Experimental results

Cd (P63/mmc, hexagonal close-packed, heat of sublimation) | lab-measured | cohesive energy 26.8 kcal/mol